Researchers measured SiO2 (α quartz) and found that its elastic constant C33 is 106 GPa.
When Sb (trigonal, 298 K) is measured, the elastic constant C33 is 44.8 GPa.
When Al0.91Sc0.09N (film, c-axis oriented sputtered film, 298 K) is measured, the elastic constant C33 is 326 GPa.
When Al2SiO5 (sillimanite, rounded value) is measured, the elastic constant C33 is 390 GPa.
When Ag0.3Zn0.7 (P63/mmc, hcp) is measured, the elastic constant C33 is 158 GPa.
When (NH4)2SO4 is measured, the elastic constant C33 is 36 GPa.
When KH2PO4 (tetragonal) is measured, the elastic constant C33 is 56 GPa.
When NaNH4SeO4(H2O)2 (293 K) is measured, the elastic constant C33 is 20.74 GPa.
When Cd (hexagonal, 300 K) is measured, the elastic constant C33 is 50.85 GPa.
When Ti0.44Al0.56 (Al-rich TiAl) is measured, the elastic constant C33 is 176 GPa.
When BN (hexagonal) is measured, the elastic constant C33 is 32 GPa.
When NaNO2 (294 K) is measured, the elastic constant C33 is 63.4 GPa.
Researchers measured Be3Al2Si6O18 (P6/mcc, beryl, 298 K) and found that its elastic constant C33 is 277.6 GPa.
When Lu (P63/mmc, hcp, adiabatic, 300 K) is measured, the elastic constant C33 is 80.86 GPa.
Researchers measured Ca10(PO4)6F2 (fluorapatite, 298 K) and found that its elastic constant C33 is 177 GPa.
Researchers measured Te (trigonal, 298 K) and found that its elastic constant C33 is 71.7 GPa.
When CdSe (hexagonal, 298 K) is measured, the elastic constant C33 is 81.7 GPa.
When CaMgSi2O6 (diopside, 298 K) is measured, the elastic constant C33 is 235 GPa.
When Pb5(SiO4)(VO4)2 (hexagonal, 293 K) is measured, the elastic constant C33 is 92 GPa.
Researchers measured Mg2SiO4 (forsterite, 298 K) and found that its elastic constant C33 is 235.3 GPa.
Researchers measured AgI (P63mc, wurtzite, 298 K) and found that its elastic constant C33 is 35.4 GPa.
When SiO2 (α-quartz, constant electric field, 298 K) is measured, the elastic constant C33 is 107.2 GPa.
When Zr is measured, the elastic constant C33 is 166 GPa.
When Sb (trigonal, 293 K) is measured, the elastic constant C33 is 42.7 GPa.
Researchers measured Li2B4O7 (298 K) and found that its elastic constant C33 is 54.7 GPa.
Researchers measured U (α, 298 K) and found that its elastic constant C33 is 267.1 GPa.
Researchers measured Co (P63/mmc, hcp, 73 K) and found that its elastic constant C33 is 372.4 GPa.
Researchers measured CaSO4 (anhydrite) and found that its elastic constant C33 is 112 GPa.
When SiO2 (quartz, adiabatic) is measured, the elastic constant C33 is 107.7 GPa.
When Be (hexagonal) is measured, the elastic constant C33 is 340.8 GPa.
When Zr (hexagonal, 298 K) is measured, the elastic constant C33 is 165 GPa.
When Mg (adiabatic, 298 K) is measured, the elastic constant C33 is 61.64 GPa.